Values from experiment

- Ce2O3 (hexagonal, 298.15 K): formation enthalpy (measured) -429.31 kcal/mol
- SrF2: formation enthalpy (measured) -288.89 kcal/mol
- Na2CO3 (298 K): formation enthalpy (measured) -270 kcal/mol
- CuCl (291 K): formation enthalpy (measured) -34.3 kcal/mol
- Na2B4O7 (298 K): formation enthalpy (measured) -777.7 kcal/mol
- ZrSi (298 K): formation enthalpy (measured) -35 kcal/mol
- NH4Cl (sal ammoniac): formation enthalpy (measured) -75.15 kcal/mol
- YC2 (298 K): formation enthalpy (measured) -27 kcal/mol
- Eu2O3 (monoclinic, 298 K): formation enthalpy (measured) -394 kcal/mol
- FeSi (298 K): formation enthalpy (measured) -17.6 kcal/mol
- BaI2 (298.15 K): formation enthalpy (measured) -144.7 kcal/mol
- CsF (298 K): formation enthalpy (measured) -131.67 kcal/mol
- CdCl2(NH3)6 (298 K): formation enthalpy (measured) -237.9 kcal/mol
- CaO (298.16 K): formation enthalpy (measured) -152.8 kcal/mol
- KO3 (298 K): formation enthalpy (measured) -62.1 kcal/mol
- K2Mn(SO4)2 (298 K): formation enthalpy (measured) -597.7 kcal/mol
- Si2Te3 (298 K): formation enthalpy (measured) -18.6 kcal/mol
- TaC (298 K): formation enthalpy (measured) -34.2 kcal/mol
- H2MoO4(H2O) (yellow, 298 K): formation enthalpy (measured) -325 kcal/mol
- CrCl2(H2O)4 (dark blue form, 298 K): formation enthalpy (measured) -384.4 kcal/mol
- Ca2Al2O5 (298 K): formation enthalpy (measured) -707 kcal/mol
- Na2Si2O5 (unstable crystalline form, 298 K): formation enthalpy (measured) -587.28 kcal/mol
- FeCl2(H2O)4 (298 K): formation enthalpy (measured) -370.7 kcal/mol
- Cd(OH)2 (298 K): formation enthalpy (measured) -131.85 kcal/mol